Reported measurements

[experimental] PtS (P42/mmc, cooperite, 298 K): density = 10.254 g/cm³
[experimental] Yb(IO3)3 (calculated X-ray density): density = 6.03 g/cm³
[experimental] Pd3Si: density = 10.118 g/cm³
[experimental] Ca2Mn2B4O7(OH)6 (roweite): density = 2.92 g/cm³
[experimental] CaHPO4(H2O)2 (monoclinic): density = 2.31 g/cm³
[experimental] Ca4Al6O12SO4 (Pcc2, ye'elimite): density = 2.605 g/cm³
[experimental] Zn0.8Mn0.2Se (P63mc, wurtzite, X-ray density): density = 5.0685 g/cm³
[experimental] Lu2S3 (R-3c, corundum, X-ray density): density = 6.25 g/cm³
[experimental] Zn4(PO4)2(OH)2(H2O)3 (spencerite): density = 3.253 g/cm³
[experimental] AgFe3(SO4)2(OH)6 (R-3m, argentojarosite, X-ray density): density = 3.66 g/cm³
[experimental] Mn3Al2Si3O12 (spessartine): density = 4.19 g/cm³
[experimental] FeAsS (arsenopyrite, monoclinic, specific gravity of mineral): density = 6.07 g/cm³
[experimental] CoSO4 (α, 298 K): density = 3.86 g/cm³
[experimental] Fe38Ni39P14B6Al3 (amorphous): density = 7.52 g/cm³
[experimental] CsNH2 (P4/nmm, tetragonal): density = 3.6 g/cm³
[experimental] KCd4Ga5Se12 (hexagonal axes, rhombohedral, calculated from X-ray cell): density = 5.111 g/cm³